Laboratory data

## Nb2O5
Measured results
formation enthalpy: -1898.7 kJ/mol

## Ag7SbS6 (298 K)
Measured results
formation enthalpy: -218 kJ/mol

## Nd14W4O33
Measured results
formation enthalpy: -16737 kJ/mol

## CaFeSi2O6 (C2/c, hedenbergite, 298 K)
Measured results
formation enthalpy: -2843.4 kJ/mol

## K2ReCl6 (cubic, 298 K)
Measured results
formation enthalpy: -1312 kJ/mol

## GaI3(NH3)6
Measured results
formation enthalpy: -978 kJ/mol

## TlIO3 (298.15 K)
Measured results
formation enthalpy: -267.4 kJ/mol

## Cu3Au (disordered solid solution)
Measured results
formation enthalpy: -18.4 kJ/mol